Measured properties

TeO2 (P41212, paratellurite, along [110]) by measurement -> longitudinal speed of sound 4.21 km/s
MgSiO3 (orthorhombic perovskite, direction given as direction cosines to a, b, c, along [0.9960 0.0878 0.0160], 298 K) by measurement -> longitudinal speed of sound 11.15 km/s